Laboratory data

- Y3Co0.40Fe4.20Si0.40O12 (Ia-3d, garnet, extrapolated to infinite field and 0 K, 0 K): saturation moment per atom (experimental) 0.15 μB
- ErCo1.4Fe0.6H3.5 (Fd-3m, MgCu2 type): saturation moment per atom (experimental) 0.58 μB
- Fe90Zr10 (amorphous, average per Fe atom): saturation moment per atom (experimental) 1.2 μB
- Fe3Al0.5Si0.5 (spontaneous magnetisation at 300 K, 300 K): saturation moment per atom (experimental) 1.2 μB
- La0.9Nd0.1Fe12B6 (in 5 T field, after metamagnetic transition, 2 K): saturation moment per atom (experimental) 1 μB
- Tb (P63/mmc, hcp): saturation moment per atom (experimental) 9.3 μB
- Fe0.536Cr0.464 (disordered alloy): saturation moment per atom (experimental) 1 μB
- Fe3O4 (approximate): saturation moment per atom (experimental) 0.59 μB
- Ni0.9443Zn0.0557 (extrapolated to 0 K): saturation moment per atom (experimental) 0.48 μB
- Ni0.964Ta0.036: saturation moment per atom (experimental) 0.41 μB
- Y6(Fe0.2Mn0.8)23: saturation moment per atom (experimental) 0.17 μB
- PuFe2 (Fd-3m, cubic Laves phase (MgCu2 type)): saturation moment per atom (experimental) 0.76 μB